OsGe2 | measured | density 11.1 g/cm³
HgCl2 (Pnma, orthorhombic) | measured | density 5.6 g/cm³